composition	ferroelectric Curie temperature (measured) [°C]
TlTiOPO4	581
Mg3B7O13Cl (boracite)	265